formula & method & defect level below the conduction band [eV] \\
\hline
CdS (deep electron trap, substitutional Cu2+ capturing an electron, approximate, for Cu) & experiment & 0.95 \\
Ge (donor or acceptor, type undetermined, for Ni) & experiment & 0.3 \\
GaAs (deep acceptor, compensated, for Cr) & experiment & 0.79 \\
Si (donor, ionization energy, for P) & experiment & 0.045 \\
Si (shallow donor, substitutional, approximate value, for As) & experiment & 0.05 \\
Si (donor, deeper level, for Mg) & experiment & 0.2534 \\
GaN (carbon-related deep level, for C) & experiment & 0.11 \\
GaP (isoelectronic electron trap, for nearest-neighbour Zn-O pair) & experiment & 0.3 \\
ZnO (donor, Ni 7.0e17 cm-3, for Ni) & experiment & 0.036 \\
Si (donor, singly ionized pair (+/2+), for Se pair) & experiment & 0.39 \\
SrSi2O2N2 (electron trap, 3+/2+ transition, Sr site, for Ho) & experiment & 1.04 \\
Si (for vacancy-oxygen complex (A center)) & experiment & 0.17 \\
GaP (F-43m, donor, for Li) & experiment & 0.091 \\
SiC (P63mc, 4H, tentative assignment of EPR centre P1, semi-insulating, for carbon antisite-vacancy pair, 77 K) & experiment & 1.15 \\
GaAs (F-43m, zincblende, donor, Ga site, for Si) & experiment & 0.0058 \\
Si (acceptor, for Tc) & experiment & 0.07 \\
Cs2O (donor, from conductivity activation energy, for excess Cs) & experiment & 0.25 \\
C (Fd-3m, diamond, deep donor, activation energy, for N) & experiment & 1.7 \\
Si (donor, optical ionisation energy, for Bi) & experiment & 0.0706 \\
Si (donor, after rapid quenching, possibly a Mn complex, for Mn) & experiment & 0.39 \\
Si (singly ionized S centre, for S) & experiment & 0.61 \\
Si (-/0 transition, for boron interstitial) & experiment & 0.45 \\
Si (donor, shallow, for Sb) & experiment & 0.043 \\
Si (acceptor, substitutional, for Au, 298 K) & experiment & 0.55 \\
ZnO (donor, for H) & experiment & 0.05 \\
GaP (F-43m, zincblende, donor, Ga site, for Sn) & experiment & 0.072 \\
Si (acceptor, Au0/Au-, for Au) & experiment & 0.54 \\
GaAs (donor, approximate, for As antisite on Ga) & experiment & 0.75 \\
GaAs (E5 trap, apparent activation energy, suggested identity, for As vacancy-As interstitial pair) & experiment & 0.96 \\
GaAs (second acceptor level, substitutional, for Ni, 0 K) & experiment & 0.4 \\
Si (donor, for S) & experiment & 0.61 \\
GaP (isoelectronic electron trap, Cd on Ga site, O on P site, for Cd-O nearest-neighbour pair) & experiment & 0.396 \\